| formula | Vickers hardness [kgf/mm²], measured |
|---|---|
| TaB2 (hexagonal) | 2500 |
| Os (P63/mmc, hcp (A3), melted) | 800 |
| Ag | 27 |
| ZrN (Fm-3m, cubic B1) | 1450 |
| C (graphite, natural mineral, mean of reported values) | 9 |
| Os (polycrystal, annealed) | 400 |
| Ba8Al6.7Ni1Si38.3 (Pm-3n, clathrate-I) | 750 |
| Al (Fm-3m, fcc, annealed) | 15 |